Task: give the experimental result for Cr3Si.
Answer: melting point 2028 K

Task: give the experimental result for CaMgSiO4 (monticellite, incongruent).
Answer: melting point 1761 K

Task: give the experimental result for Hf (I).
Answer: melting point 2500 K

Q: What melting point has been measured for HgTe?
A: 946.15 K.

Task: give the experimental result for P4O10 (O (orthorhombic), metastable form).
Answer: melting point 835 K

Q: What melting point has been measured for CaTiO3 (perovskite)?
A: 2248 K.

Q: What melting point has been measured for Am?
A: 1448 K.

Task: give the experimental result for CrF4.
Answer: melting point 550.15 K

Q: What melting point has been measured for HfSiO4 (incongruent, peritectic to HfO2 + liquid)?
A: 2023 K.

Task: give the experimental result for Pr2(WO4)3 (C2/c, monoclinic).
Answer: melting point 1383 K

Task: give the experimental result for B4C.
Answer: melting point 2648 K

Task: give the experimental result for Mo (approximate).
Answer: melting point 2883 K